Reported measurements

| formula | linear thermal expansion coefficient [10⁻⁶/K], experimental |
|---|---|
| Si (Fd-3m, diamond cubic, 273 to 373 K) | 3.1 |
| Al (mean from 0 °C, 273.15 to 873.15 K) | 28.3 |
| Ag (99.999% purity) | 18.72 |
| KCl (Fm-3m, sylvite, 273 K) | 35.97 |
| CdSe (hexagonal, along c) | 2.9 |
| Be (polycrystal, hot-pressed industrial grade) | 11.5 |
| Be (fibre, 373 K) | 12 |
| ZrAl3 | 12.1 |
| Mg2SiO4 (forsterite, along a, 100 K) | 1.39 |
| Ag0.750Au0.250 (303 to 348 K) | 20.2 |
| NaCl (Fm-3m, rock-salt, 10.627 K) | 0.0728 |
| Sn (tetragonal, linear term at 0 C of quadratic fit to measured length, 273 K) | 20.33 |
| Mn3Zn0.9Si0.1N (polycrystal, antiperovskite, mean below 150 K) | 1.06 |
| Ge (Fd-3m, diamond cubic, 300 K) | 6 |
| Pd (mean from room temperature to between 100 and 390 C) | 11.7 |
| BN (pyrolytic, perpendicular to deposition direction, 298 to 773 K) | -0.4 |
| SiO2 (amorphous, film, thermally grown) | 0.35 |
| Mo (293 to 1273 K) | 5.45 |
| W (mean up to 100 C) | 4.3 |
| SiC (ceramic, 291 to 1255 K) | 3.96 |
| Zr | 5.78 |
| Pb (fcc, 294 K) | 29.5 |
| B2O3 (amorphous) | 17 |
| SiC (P63mc, 6H, 293 K) | 3.29 |